Values from experiment

| formula | elastic constant C44 [GPa], measured |
|---|---|
| RbAl(SeO4)2(H2O)12 (alum) | 7.78 |
| Ni (cubic, adiabatic, 298 K) | 124 |
| NH4Cl (cubic) | 8.3 |
| Mg2GeO4 (olivine, 298 K) | 57.2 |
| MnO (cubic, 298 K) | 79 |
| TeO2 | 27 |
| Ni (fcc) | 122 |
| Fe2SiO4 (700 K) | 31.6 |
| TlCl | 7.69 |
| RbF (295 K) | 9.3 |
| KCl (cubic, adiabatic, 298 K) | 6.3 |
| Fe (Im-3m, α, adiabatic, 300 K) | 117.83 |